composition, source, diffusion prefactor D0 [cm²/s]
"Fe2SiO4 (Fe-Mg interdiffusion, for Mg, along c, 1173 to 1373 K)", lab-measured, 0.015
"InP (self-diffusion, for P)", lab-measured, 7e+10
"TiAl (γ, Arrhenius regime, below about 1450 K, for Ti)", lab-measured, 0.0143
"Tl (P63/mmc, hcp, for Tl, along c)", lab-measured, 0.4
"Fe3O4 (magnetite, self-diffusion, in equilibrium with Fe2O3, for Fe)", lab-measured, 5.2
"Ni0.8971Mo0.1029 (for Co, 1323 to 1523 K)", lab-measured, 6.35
"Al0.9723Mg0.0277 (polycrystal, for Zn, 688 to 848 K)", lab-measured, 0.24
"Fe (α, ferromagnetic, for Ni, 873 to 953 K)", lab-measured, 1.4
"SiO2 (amorphous, for Ga)", lab-measured, 104000
"Zr (polycrystal, β, for Nb, 1503 to 1908 K)", lab-measured, 0.00078
Pd0.97Ni0.03 (for T), lab-measured, 0.0061
"Cr0.344Ni0.656 (polycrystal, for Cr, 1223 to 1473 K)", lab-measured, 2.42